Measured properties

compound, source, magnetic order
La1.2Sr1.8Mn2O7 (4.2 K), experimental, ferromagnetic